Measured properties

[measured] SiC (P63mc, 4H, n-type, contact annealed 600 C 10 min in Ar, with Mo): Schottky barrier for electrons = 1.2 eV
[measured] SiC (P63mc, film, 4H, n-type epitaxial layer, ideality factor 1.4, with Ni): Schottky barrier for electrons = 1.3 eV